Q: What density has been measured for Ca5Ga2Sb6 (orthorhombic, from X-ray cell)?
A: 4.7 g/cm³.